CePt5 has an energy gap of 0 eV. It is a metal. Ce2SiS5 exhibits an energy gap of 2.34 eV.